Reported measurements

composition	refractive index (experimental)
NaAl4Fe7(PO4)5(PMo12O40)(OH)16(H2O)56 (at 589 nm, paramendozavilite, least principal value)	1.686
CaCO3 (at 589 nm, uniaxial negative polymorph, in the basal plane)	1.658
H3Fe(CN)6 (greatest principal value)	1.755
K2MnV4O12 (P21/c, at 589 nm, ronneburgite, middle principal value)	1.96
Nb0.5Ti0.5 (at 2000 nm, non-annealed)	4.05
Co(ClO4)2(H2O)6 (at 589 nm, least principal value)	1.49
KNbO3 (at 633 nm, along c)	2.17
Tl2Mg(SeO4)2(H2O)6 (at 589 nm, greatest principal value)	1.6404
(UO2)6(OH)10(SO4)(H2O)12 (at 589 nm, uranopilite, least principal value)	1.62
InP (at 221.4 nm, 524 K)	1.5516
Na3Mg(CO3)2Cl (at 589 nm, northupite)	1.51
K0.36(NH4)0.64Al(SO4)2(H2O)12 (at 718 nm, alum, relative to air, 287 to 290 K)	1.4546
CdTe (film, sputtered film, middle of transparent range)	2.7
AlP (at photon energy near the band gap, 300 K)	3.03
(PbO)3(UO3)5(P2O5)2(H2O)12 (at 589 nm, dewindtite, greatest principal value)	1.765
MgO (film, at 550 nm, e-beam evaporated, substrate at 50 C)	1.7